Values from experiment

[measured] MnPb3H(AsO3)3 (trigonite): unit cell = a = 7.26 Å, b = 6.81 Å, c = 11.09 Å
[measured] Kr (Fm-3m, fcc, at low temperature): unit cell = a = 5.69 Å
[measured] Ce2Fe17C3: unit cell = a = 8.73 Å, c = 12.58 Å
[measured] CoAl2(SO4)4(H2O)22 (wupatkiite): unit cell = a = 6.189 Å, b = 24.234 Å, c = 21.204 Å
[measured] DyMnO3 (orthorhombic): unit cell = c = 7.379 Å
[measured] Ca2Al2Si3O10(OH)2 (prehnite): unit cell = a = 4.61 Å, b = 5.47 Å, c = 18.48 Å
[measured] PbSO4 (anglesite, Pbnm setting): unit cell = a = 6.955 Å, b = 8.472 Å, c = 5.397 Å
[measured] BiTeBr (CdI2 type): unit cell = a = 4.23 Å, c = 6.47 Å
[measured] AuAlHf2 (Fd-3m, powder, Ti2Ni type): unit cell = a = 12.1 Å
[measured] Ti0.945Ru0.055 (Im-3m, β (bcc)): unit cell = a = 3.254 Å
[measured] KZr2P3O12 (powder, NASICON (NZP) type): unit cell = a = 8.7 Å, c = 23.9 Å
[measured] Mg2SiO4 (forsterite, Pbnm setting): unit cell = a = 4.76 Å, b = 10.21 Å, c = 5.99 Å
[measured] HgIn2Te4 (tetragonal, chalcopyrite type): unit cell = c = 12.447 Å
[measured] Ge8As2Te11 (trigonal): unit cell = a = 4.117 Å, c = 37.94 Å
[measured] PbFeO2.5 (brownmillerite-type (tetragonal)): unit cell = a = 7.79 Å, c = 15.85 Å
[measured] Pr(OH)2Cl (1s monoclinic): unit cell = b = 3.91 Å